Band gap
- In2O3(ZnO)3: 2.6 eV
- Zn2In2O5: 2.9 eV